Values from experiment

compound & method & reflectance [%] \\
\hline
TlI (at 83000 nm, residual-ray band) & experiment & 7.2 \\
Si (at 235 nm) & experiment & 62.3 \\
Cd (at 10000 nm, polished, near-normal incidence) & experiment & 98 \\
Ir (at 600 nm, native iridium, cubic, natural mineral, mean, may contain Os, Ru, Pt) & experiment & 71.6 \\
NH4Br (at 94000 nm, solid, residual-ray band) & experiment & 28.8 \\
AgPbSbS3 (P21/c, at 400 nm, freieslebenite, R1, lower reflectance of anisotropic section) & experiment & 39.5 \\
FeS2 (Pa-3, at 650 nm, pyrite) & experiment & 55.9 \\
AgBr (at 52000 nm, residual-ray band) & experiment & 6.1 \\
Ni (yellow light) & experiment & 62.1 \\
Ag (film, at 800 nm, freshly evaporated opaque coating) & experiment & 97 \\
AsS (at 546 nm, realgar) & experiment & 22.1 \\
TiN0.6C0.4 (at 600 nm) & experiment & 44 \\
Pb9As4S15 (at 400 nm, gratonite, mean over grains, unpolarised, in air) & experiment & 38.1 \\
Co0.52Al0.48 (Pm-3m, at 650 nm, CsCl structure, polished and annealed, hemispherical collection, 298 K) & experiment & 52.8 \\
FeAsS (at 580 nm, arsenopyrite, along a) & experiment & 53.05 \\
Pb3As4S9 (P-1, at 640 nm, baumhauerite, R2, polarised, anisotropic section) & experiment & 35.8 \\
Ni3S4 (at 470 nm, polydymite) & experiment & 42.9 \\
MoS2 (at 589 nm, molybdenite, in the basal plane) & experiment & 38.8 \\
Cu2O (Pn-3m, at 600 nm, cuprite, natural mineral, polished section, mean value) & experiment & 25.2 \\
Au (film, at 5000 nm, evaporated) & experiment & 98.3 \\
Hg3CrO4S2 (P21/c, at 589 nm, edoylerite, higher of two polarisations) & experiment & 19.55 \\
Au (film, at 10000 nm, freshly evaporated) & experiment & 99.4 \\
Rh (film, at 3000 nm, evaporated) & experiment & 92.5 \\
KBr (at 83000 nm, residual-ray band) & experiment & 82.8 \\
Cu3SbS4 (I-42m, at 580 nm, famatinite, R2, polished section) & experiment & 26.5 \\
Cu3AsS4 (at 546 nm, luzonite, natural mineral, As partly replaced by Sb, in the basal plane) & experiment & 24.7 \\
TlFeS2 (at 580 nm, raguinite, R1, lower of the two polarised values) & experiment & 25.7 \\
Pd3HgTe3 (at 470 nm, temagamite, R1) & experiment & 51.8 \\
Cu9S8 (at 400 nm, yarrowite, R2, higher-reflectance polarisation) & experiment & 32.9 \\
Al (at 1000 nm, polished surface) & experiment & 93 \\
Si (amorphous, at 1060 nm, mainly polished surfaces, 298 K) & experiment & 35 \\
Ni (film, at 600 nm) & experiment & 63.7 \\